Experimental results

Si (donor (+/0), interstitial, for Fe) | lab-measured | defect level below the conduction band 0.8 eV
Si (C line, plastically deformed n-type, for dislocation) | lab-measured | defect level below the conduction band 0.4 eV
GaN (P63mc, wurtzite, donor, for N vacancy) | lab-measured | defect level below the conduction band 0.1 eV
GaAs (shallow donor, Ga site, for Ge) | lab-measured | defect level below the conduction band 0.006 eV